{"formula": "N2O (Pa-3, cubic, CO2 type, 83 K)", "source": "lab-measured", "unit cell": "a = 5.66 Å"}
{"formula": "MgCr2O4 (spinel type)", "source": "lab-measured", "unit cell": "a = 8.33 Å"}
{"formula": "In (face-centred tetragonal, face-centred tetragonal cell)", "source": "lab-measured", "unit cell": "a = 4.59 Å"}
{"formula": "Cd4.5InSe3Te3 (F-43m, polycrystal, sphalerite)", "source": "lab-measured", "unit cell": "a = 6.2 Å"}
{"formula": "CO (P213, CO type)", "source": "lab-measured", "unit cell": "a = 5.63 Å"}
{"formula": "Fe0.7Mn0.215Al0.075C0.01 (Fm-3m, polycrystal, fcc austenite, 298 K)", "source": "lab-measured", "unit cell": "a = 3.62 Å"}
{"formula": "NaZn13 (cubic)", "source": "lab-measured", "unit cell": "a = 12.29 Å"}
{"formula": "Ba5Pb3 (tI32)", "source": "lab-measured", "unit cell": "a = 9.04 Å, c = 16.82 Å"}
{"formula": "CaFe2O4 (Pnam setting, first of three reports)", "source": "lab-measured", "unit cell": "a = 9.16 Å, b = 10.6 Å, c = 3.01 Å"}
{"formula": "AuSeCl5", "source": "lab-measured", "unit cell": "a = 6.9 Å, b = 6.51 Å, c = 11.86 Å"}
{"formula": "LiP", "source": "lab-measured", "unit cell": "a = 5.55 Å, b = 4.98 Å, c = 10.19 Å"}
{"formula": "ZnGa2S4 (I-4)", "source": "lab-measured", "unit cell": "a = 5.27 Å, c = 10.4 Å"}
{"formula": "Ag8SiTe6 (P4232, γ, 293 K)", "source": "lab-measured", "unit cell": "a = 11.52 Å"}
{"formula": "MgPdF6 (R-3, LiSbF6 type)", "source": "lab-measured", "unit cell": "a = 4.98 Å, c = 13.48 Å"}
{"formula": "Nd6Ge3S14 (hexagonal, Dy6Ge2.5S14 type)", "source": "lab-measured", "unit cell": "a = 10.18 Å, c = 5.76 Å"}
{"formula": "Zn (P63/mmc, hcp)", "source": "lab-measured", "unit cell": "a = 2.66 Å, c = 4.95 Å"}
{"formula": "DyMn2Ge2 (I4/mmm, powder, ThCr2Si2 type)", "source": "lab-measured", "unit cell": "a = 3.98 Å, c = 10.84 Å"}
{"formula": "K0.67NbS2 (powder, α (or η), alkali content x approximately 2/3)", "source": "lab-measured", "unit cell": "a = 3.35 Å, c = 16.22 Å"}
{"formula": "Ca(Ho0.5Ta0.5)O3 (perovskite, monoclinic)", "source": "lab-measured", "unit cell": "a = 4.03 Å, b = 4.02 Å, c = 4.03 Å"}
{"formula": "Sc3AlC (antiperovskite)", "source": "lab-measured", "unit cell": "a = 4.48 Å"}
{"formula": "K4Ge4Se10 (monoclinic, second modification, 100 K)", "source": "lab-measured", "unit cell": "a = 9.98 Å, b = 9.7 Å, c = 23.18 Å"}
{"formula": "NiCo (Fm-3m, fcc)", "source": "lab-measured", "unit cell": "a = 3.53 Å"}
{"formula": "Zr3MgO7 (Fm-3m, fluorite type (C1), solid solution 3ZrO2-MgO)", "source": "lab-measured", "unit cell": "a = 5.07 Å"}
{"formula": "LiLuF4 (I41/a)", "source": "lab-measured", "unit cell": "a = 5.12 Å, c = 10.52 Å"}
{"formula": "Mg6Mn2(CO3)(OH)16(H2O)4 (desautelsite)", "source": "lab-measured", "unit cell": "a = 3.11 Å, c = 23.39 Å"}
{"formula": "CdSb (300 K)", "source": "lab-measured", "unit cell": "a = 6.47 Å"}
{"formula": "Bi3Sb0.8Pb0.2Sr4.1Ca3.9CuO15 (4441, monoclinic, oxygen content 15+delta)", "source": "lab-measured", "unit cell": "a = 22.14 Å, b = 5.9 Å, c = 19.91 Å"}
{"formula": "NaUO3 (orthorhombic, Pbnm setting)", "source": "lab-measured", "unit cell": "a = 5.78 Å, b = 5.91 Å, c = 8.28 Å"}
{"formula": "BP (F-43m, film, sphalerite, p-type, excess boron, epitaxial on silicon)", "source": "lab-measured", "unit cell": "a = 4.54 Å"}
{"formula": "Fe0.55Mn0.365Al0.075C0.01 (Fm-3m, polycrystal, fcc austenite, 298 K)", "source": "lab-measured", "unit cell": "a = 3.64 Å"}
{"formula": "NiZn (β1, tetragonal AuCu type)", "source": "lab-measured", "unit cell": "a = 2.76 Å, c = 3.22 Å"}
{"formula": "FeI2 (P-3m1, CdI2 type, 298 K)", "source": "lab-measured", "unit cell": "a = 4.03 Å, c = 6.75 Å"}